Laboratory data

formula & method & unit cell \\
\hline
CeO2 (Fm-3m, cerianite (fluorite type), approximate value) & experiment & a = 5.42 Å \\
NaMn7O12 (Im-3, CaCu3Mn4O12 type) & experiment & a = 7.308 Å \\
Ca10(PO4)6F2 (apatite) & experiment & a = 9.352 Å \\
H (hcp) & experiment & a = 3.76 Å, c = 6.13 Å \\
Ba3Sn2Sb2Se8 (orthorhombic) & experiment & a = 12.715 Å, b = 4.551 Å, c = 29.66 Å \\
Ho0.05Ta0.15W0.85O3 (orthorhombic perovskite) & experiment & a = 5.291 Å, b = 5.37 Å, c = 3.77 Å \\
Al5Pt (decagonal quasicrystal, rounded period along tenfold axis, along c) & experiment & c = 16 Å \\
CrTe1.50 (powder, hexagonal cell with slight monoclinic distortion) & experiment & a = 3.95 Å \\
TaN (powder, hexagonal, CoSn type) & experiment & a = 5.201 Å, c = 2.906 Å \\
CaZrSi6O15(H2O)3 (armstrongite) & experiment & a = 13.599 Å, b = 14.114 Å, c = 7.833 Å \\
NiIn2S4 (Fd-3m, spinel) & experiment & a = 10.518 Å \\
PrPt3 (Fd-3m, C15, arc-melted alloy of nominal RE:Pt 1:3) & experiment & a = 7.644 Å \\
ZrH1.5 (δ, face-centered cubic, delta phase, nominal composition, 298 K) & experiment & a = 4.778 Å \\
(NH4)H2PO4 (I-42d, H2_2 (KH2PO4 type)) & experiment & a = 7.51 Å, c = 7.53 Å \\
CaSeO4 (I41/a, tetragonal) & experiment & a = 5.047 Å, c = 11.664 Å \\
Ag0.671Cd0.329 (extrapolated from slightly higher temperature, 293 K) & experiment & a = 4.162 Å \\
K2PtCl4 (P4/mmm, K2PtCl4 type) & experiment & a = 6.99 Å, c = 4.13 Å \\
(NH4)2SO4 (mascagnite, arcanite type, orthorhombic) & experiment & a = 7.782 Å, b = 5.993 Å, c = 10.636 Å \\
CdIn2Se4 (tetragonal pseudocubic, cell with a = c) & experiment & a = 5.815 Å, c = 5.815 Å \\
Al5Co2 (hP28) & experiment & a = 7.68 Å \\
Cr5Si3 (tetragonal) & experiment & a = 9.17 Å, c = 4.636 Å \\
Sn (I41/amd, powder, β, graphically extrapolated from 306 K and above, 293 K) & experiment & a = 5.831 Å, c = 3.181 Å \\
Mg2SiO4 (forsterite, 1323 K) & experiment & a = 4.795 Å, b = 10.343 Å, c = 6.057 Å \\
CsHF2 (I4/mcm, α, 313 K) & experiment & a = 6.14 Å, c = 7.84 Å \\
SrPd2Sb2 (P4/nmm, polycrystal, CaBe2Ge2 type, 1.4 K superconducting phase (LSP), 298 K) & experiment & a = 4.653 Å, c = 10.629 Å \\
Bi2La2Ti3O12 (I4/mmm, Aurivillius n=3) & experiment & a = 3.823 Å, c = 32.937 Å \\
CsC60 (Fm-3m, rock salt) & experiment & a = 14.12 Å \\
Ag8SnSe6 (cubic) & experiment & a = 11.05 Å \\
MoN (Fm-3m, film, B1 (NaCl type), epitaxial on MgO) & experiment & a = 4.213 Å \\
Mg1.94Fe0.06SiO4 (olivine (α), hydrous, 0.8 wt% H2O, Pbnm setting) & experiment & a = 4.759 Å, b = 10.223 Å, c = 5.992 Å \\
UHg2 & experiment & a = 4.98 Å, c = 3.22 Å \\
Be2SiO4 (phenakite) & experiment & a = 12.45 Å, c = 8.23 Å \\